WC (hexagonal) | measured | shear modulus 282 GPa